[experimental] Sn (crystalline element): superconducting temperature = 3.72 K
[experimental] HfB (cubic, extra diffraction lines present): superconducting temperature = 3.1 K
[experimental] Gd0.8Th0.2FeAsO (P4/nmm, ZrCuSiAs type): superconducting temperature = 56 K
[experimental] Hg0.8Pb0.2Ba2Ca2Cu3O8 (film, zero resistance): superconducting temperature = 125 K
[experimental] Sr0.6La0.4Fe2As2 (122-type, high-pressure synthesis): superconducting temperature = 22 K
[experimental] YBa2Cu3O6.42 (midpoint, as quenched, Cu-O chains disordered, p = 0.064 per CuO2): superconducting temperature = 23.3 K
[experimental] CeIr2: superconducting temperature = 0.21 K
[experimental] Cu1.8Mo6S8 (PbMo6S8 type): superconducting temperature = 10.8 K
[experimental] V3In (Pm-3n, A15): superconducting temperature = 14 K
[experimental] KBi2 (half of normal resistance lost): superconducting temperature = 3.6 K
[experimental] PrOs4Sb12 (Im-3, filled skutterudite, upper of two transitions): superconducting temperature = 1.85 K
[experimental] YNi1.86Pt0.14B2C (approximate, saturation value for Pt content of 0.14 and above): superconducting temperature = 13 K
[experimental] HoBa2Cu3O7 (nominal O7): superconducting temperature = 93 K
[experimental] La: superconducting temperature = 4.92 K
[experimental] LaPd2Sb2 (P4/nmm, polycrystal, CaBe2Ge2 type, onset): superconducting temperature = 1.4 K
[experimental] Mo0.32Re0.68 (film, approximate (almost 15), sputtered, film contains A15 phase): superconducting temperature = 15 K
[experimental] V3Si0.25Ga0.75 (Pm-3n, Cr3Si type): superconducting temperature = 8.1 K
[experimental] DyBa2Cu3O6.98 (Pmmm, orthorhombic): superconducting temperature = 92 K
[experimental] C0.9N0.1Sr2CuO5.35 (powder, M-1201 type, tetragonal, onset, nominal starting composition, small superconducting fraction): superconducting temperature = 13 K
[experimental] Tl0.5Bi0.5Sr2CaCu2O7 (P4/mmm, polycrystal, zero resistance, approximate; nominal Tl:Bi 1:1, oxygen content uncertain): superconducting temperature = 90 K
[experimental] LuBa2Cu3O7 (film, O7-δ, probably slightly oxygen deficient, 300 nm film on CeO2-buffered sapphire): superconducting temperature = 89 K
[experimental] Nb3Sn (Pm-3n, A15, approximate): superconducting temperature = 18 K
[experimental] NbC0.3N0.7: superconducting temperature = 17.8 K
[experimental] CHf0.4Nb0.6: superconducting temperature = 5.6 K